Experiments find that BAs (cubic) has a Grüneisen parameter of 0.82.
Experiment gives Pb (Fm-3m, fcc, from thermal expansion, bulk modulus and heat capacity) a Grüneisen parameter of 2.65.